Reported measurements

## CsBr
Measured results
Knoop hardness: 20 kgf/mm²

## As2Se3 (amorphous, glass)
Measured results
Knoop hardness: 120 kgf/mm²

## C (Fd-3m, (110) face, diamond, along [110])
Measured results
Knoop hardness: 9500 kgf/mm²

## SiC
Measured results
Knoop hardness: 2480 kgf/mm²